Values from experiment

Experiment gives S (Fddd, α) a Debye temperature of 250 K.
Experiments find that NaCl (from heat capacity at T near half theta, calorimetric) has a Debye temperature of 280 K.
Experiment gives Ba8Pt2.7Ge41.8 (type-I clathrate, from fit to thermal expansion) a Debye temperature of 231 K.
Experiments find that Mn (fit where Cv is about half the Dulong-Petit value, calorimetric) has a Debye temperature of 400 K.
Experiment gives Ta a Debye temperature of 260 K.
Experiment gives Cr3Si (film, from parallel-resistor fit to resistivity curve, resistivity) a Debye temperature of 439 K.
Experiment gives MoC0.69 (Fm-3m, α, B1 (NaCl type), calorimetric) a Debye temperature of 620 K.
Experiments find that V (low-temperature limit) has a Debye temperature of 400 K.
Experiments find that Cu (Debye-model fit to specific heat, calorimetric) has a Debye temperature of 309 K.
Experiment gives SrHfO3 (ceramic, orthorhombic perovskite, 91% dense, elastic) a Debye temperature of 490 K.
Experiment gives Hf a Debye temperature of 261 K.
Experiment gives Cu (from thermal expansion, thermal expansion) a Debye temperature of 325 K.